Laboratory data

InP (approximate value, lattice-matched, with In0.52Al0.48As, In0.52Al0.48As's edge is higher) | measured | size of the conduction band offset 0.39 eV
CaO (film, with GaN, CaO's edge is higher) | measured | size of the conduction band offset 2.5 eV
MgO (film, plasma-enhanced MBE film, with GaN, MgO's edge is higher) | measured | size of the conduction band offset 3.3 eV
Al0.48In0.52As (lattice matched to InP, with Ga0.47In0.53As, Al0.48In0.52As's edge is higher) | measured | size of the conduction band offset 0.51 eV
GaN (approximate value, with AlN) | measured | size of the conduction band offset 1.8 eV
Si (amorphous, film, electron barrier, jet vapor deposited nitride, with Si3N4, Si3N4's edge is higher) | measured | size of the conduction band offset 2.1 eV
CdS (film, chemical-bath CdS on co-evaporated CIGS, Cu-poor interface, band bending corrected, with CuIn0.8Ga0.2Se2, CdS's edge is higher) | measured | size of the conduction band offset 0.3 eV
GaN (on 6H-SiC, type-II, with SiC) | measured | size of the conduction band offset 0.62 eV